| compound | Debye temperature [K], experimental |
|---|---|
| Sn (crystalline state) | 194 |
| Tm (hexagonal, low-temperature value) | 200 |
| H (normal hydrogen, measured at about half the Debye temperature) | 105 |
| Sn (fit to specific heat at temperatures near the Debye temperature, calorimetric) | 160 |
| Co (hexagonal) | 385 |
| La (limit T to 0 K, calorimetric) | 145 |
| InSb (F-43m, zincblende, calorimetric, 80 K) | 228 |
| Ag (from elastic data via Debye continuum formula, elastic) | 214 |
| Ar (solid, from heat capacity near T = half theta, calorimetric) | 90 |
| Ge (Fd-3m, diamond structure, from specific heat below 4 K, calorimetric) | 362 |
| Ge (fit where heat capacity is half the Dulong-Petit value, calorimetric) | 360 |
| Rh (Fm-3m, fcc, approximate, calorimetric) | 340 |
| Bi (low-temperature value) | 119 |
| KF (Fm-3m, NaCl structure, elastic, 298 K) | 328 |
| CeB6 (derived from measured elastic constants, elastic, 298 K) | 381 |
| Zn (average value) | 240 |